Laboratory data

Researchers measured Mg1.8Fe0.2SiO4 (Fd-3m, ringwoodite, anhydrous, at STP) and found that its density is 3.7 g/cm³.
When TaB2 (hexagonal, theoretical density from lattice) is measured, the density is 12.54 g/cm³.
Researchers measured KH2AsO4 (calculated (theoretical) crystal density) and found that its density is 2.872 g/cm³.
When Fe80B20 (amorphous, melt-spun metallic glass ribbon) is measured, the density is 7.4 g/cm³.
Researchers measured Yb2SiO5 (C2/c, monoclinic, Y2SiO5 type) and found that its density is 7.15 g/cm³.
When Al2O3 (ceramic, 99.9% pure sintered body) is measured, the density is 3.9 g/cm³.
Researchers measured ZnCO3 and found that its density is 4.42 g/cm³.
When NbBe12 (body-centered tetragonal) is measured, the density is 2.92 g/cm³.
Researchers measured Sr (fcc, marked uncertain, 298 K) and found that its density is 2.58 g/cm³.
Researchers measured AlPb2(PO4)(VO4)(OH) (bushmakinite, calculated from X-ray cell) and found that its density is 6.21 g/cm³.
When Mn3Al2Si3O12 (garnet) is measured, the density is 4.16 g/cm³.
Researchers measured Si3N4 (ceramic, α and β mixture, hot isostatically pressed, Mg, Fe, Al, W impurities) and found that its density is 3.25 g/cm³.